Measured properties

Li (298 K) | measured | pressure derivative of the bulk modulus 3.33
Mg2SiO4 (Pnma, forsterite, adiabatic modulus, 298 K) | measured | pressure derivative of the bulk modulus 4.2
SnCl2 | measured | pressure derivative of the bulk modulus 4.9
B4C | measured | pressure derivative of the bulk modulus 4.26
Hf | measured | pressure derivative of the bulk modulus 4
Fe2O3 (R-3c, hematite, adiabatic) | measured | pressure derivative of the bulk modulus 4.5
Er (isothermal, 298 K) | measured | pressure derivative of the bulk modulus 3.537
KBr (Fm-3m, NaCl structure, isothermal, dB_T/dP, 298 K) | measured | pressure derivative of the bulk modulus 5.47
ZnS (F-43m, powder, B3, 10 um grain size) | measured | pressure derivative of the bulk modulus 7
KF (carobbiite) | measured | pressure derivative of the bulk modulus 5.4
La (Fm-3m, fcc) | measured | pressure derivative of the bulk modulus 2.8
ThO2 | measured | pressure derivative of the bulk modulus 5.4
Mg3Al2Si3O12 (Ia-3d, powder, pyrope, isothermal) | measured | pressure derivative of the bulk modulus 3.3
Mg0.96Fe0.04SiO3 (Pnma, bridgmanite) | measured | pressure derivative of the bulk modulus 3.99
NiFe2O4 (trevorite) | measured | pressure derivative of the bulk modulus 4.41
Ir (Fm-3m, powder, fcc, P-V-T equation of state fit, 298 K) | measured | pressure derivative of the bulk modulus 6
Ge (powder, from equation-of-state fit) | measured | pressure derivative of the bulk modulus 4.3
LiF (Fm-3m, NaCl structure, isothermal, dB_T/dP, 298 K) | measured | pressure derivative of the bulk modulus 5.3
Al2O3 (R-3c, corundum, adiabatic K_S, isothermal pressure derivative, 298 K) | measured | pressure derivative of the bulk modulus 3.98
Ta (Rydberg-Vinet fit, updated ruby pressure scale, 300 K) | measured | pressure derivative of the bulk modulus 3.64
MgO (Fm-3m, polycrystal, periclase, isothermal modulus, 307.6 K) | measured | pressure derivative of the bulk modulus 3.94
NaCl (halite, isothermal) | measured | pressure derivative of the bulk modulus 4.9
NaI | measured | pressure derivative of the bulk modulus 4.2
Sn (tetragonal) | measured | pressure derivative of the bulk modulus 4.9
Al2O3 (R-3c, polycrystal, corundum, adiabatic modulus, 298 K) | measured | pressure derivative of the bulk modulus 3.98
NaAlSi2O6 (jadeite) | measured | pressure derivative of the bulk modulus 3.3
NaF (300 K) | measured | pressure derivative of the bulk modulus 5.183
Mg0.92Fe0.08O (polycrystal, magnesiowüstite, approximate value, data to 0.5 GPa) | measured | pressure derivative of the bulk modulus 3.7
KCl (Fm-3m, rock salt, isothermal bulk modulus, 298 K) | measured | pressure derivative of the bulk modulus 5.42
N2 (hexagonal ε, high-pressure phase, extrapolated to zero pressure) | measured | pressure derivative of the bulk modulus 3.78
NaI (Fm-3m, rock salt, isothermal modulus, 295 K) | measured | pressure derivative of the bulk modulus 5.45
Cu2O (Pn-3m, powder, cuprite, isothermal) | measured | pressure derivative of the bulk modulus 5.7